## Y0.5Pr0.2Ca0.3Ba2Cu3O7 (ceramic, zero resistance, oxygen content 7-delta with delta at most 0.1, 16O)
Measured results
superconducting temperature: 68.2 K

## Bi1.6Pb0.4Sr1.6Ba0.4Ca2Cu3O10 (ceramic, Bi-2223, nominal composition, oxygen content not determined)
Measured results
superconducting temperature: 110 K